Measured properties

compound, source, Debye temperature [K]
"Y3Fe5O12 (Ia-3d, garnet)", measured, 562.4
YBa2Cu3O7 (approximate value), measured, 430